Reported measurements

compound, source, electron mobility [cm²/(V s)]
"Ga2O3 (C2/m, film, 1.6e+18 carriers per cm³, β, Ge-doped, MBE on (010) Ga2O3:Fe)", experimental, 97
"GaAs (film, 1e+13 carriers per cm³, n-type, unintentionally doped epilayer, 77 K)", experimental, 210000